Values from experiment

By experiment, one obtains for Y3Fe4.5Cr0.5O12 (Ia-3d, polycrystal, garnet) a saturation magnetisation of 0.18 T.

Measurements on Sm2Fe17N2.56 (powder, Th2Zn17 type, 298 K) yield a saturation magnetisation of 1.48 T.

Measurements on LaCo5 (hexagonal) yield a saturation magnetisation of 0.909 T.

Measurements on CoFe2O4 (low-temperature limit (T to 0 K)) yield a saturation magnetisation of 0.597 T.